composition, source, Néel temperature [K]
CsMnBr3 (P63/mmc), measured, 8.3